[measured] Ga: density = 6 g/cm³
[measured] Dy2S3 (monoclinic): density = 6 g/cm³
[measured] LiNiO2: density = 4.8 g/cm³
[measured] (NH3OH)Br (solid, 293 K): density = 2.4 g/cm³
[measured] CsNO2 (Pm-3m, cubic): density = 3.5 g/cm³
[measured] Er2SnTe4: density = 6.8 g/cm³
[measured] BiVO4 (pucherite): density = 6.6 g/cm³
[measured] Eu (Im-3m, bcc, 298 K): density = 5.2 g/cm³
[measured] VO (cubic): density = 5.8 g/cm³
[measured] KInSi1.32Sn0.68Se6 (calculated from X-ray cell): density = 4.2 g/cm³
[measured] UO3(H2O)2 (Pbca, schoepite, X-ray density): density = 4.8 g/cm³
[measured] Ca(H2PO4)2(H2O) (288 to 298 K): density = 2.2 g/cm³
[measured] Fe3Al: density = 6.6 g/cm³
[measured] SmMn2O5 (Pbam): density = 6.2 g/cm³
[measured] ZrO2: density = 5.8 g/cm³
[measured] Bi2O(OH)AsO4 (atelestite (rhagite)): density = 6.8 g/cm³